Laboratory data

Li2SO4(H2O) (monoclinic) was studied experimentally, and its piezoelectric coefficient d14 equals 0.8 pC/N. SiO2 (quartz, right-handed quartz, class 32) was studied experimentally, and its piezoelectric coefficient d14 equals -0.67 pC/N.